Measured properties

| compound | cohesive energy [kJ/mol], measured |
|---|---|
| Cu (sublimation enthalpy at 298 K, 298 K) | 338 |
| Tl (atomisation enthalpy at 25 C, 298 K) | 182 |